Bandgap
- Mo₃C₂: 0 eV
- YbC₆: 0 eV